Reported measurements

## CaP4O11
Experimental results
unit cell: a = 8.856 Å, b = 12.72 Å, c = 8.707 Å

## BiTeBr (CdI2 type (C6))
Experimental results
unit cell: a = 4.23 Å

## NiCr2O4 (Fd-3m, H1_1 (spinel type))
Experimental results
unit cell: a = 8.32 Å

## PuC2 (I4/mmm, tetragonal I4/mmm, in equilibrium with carbon)
Experimental results
unit cell: a = 3.63 Å, c = 6.094 Å

## (NH4)2S2O6 (K1_1 type)
Experimental results
unit cell: a = 10.13 Å, c = 6.43 Å

## TiSe (hexagonal)
Experimental results
unit cell: a = 3.566 Å, c = 6.233 Å

## TiTe2 (P-3m1, CdI2 type)
Experimental results
unit cell: a = 3.782 Å

## TiN (Fm-3m, NaCl type, bulk reference value)
Experimental results
unit cell: a = 4.24 Å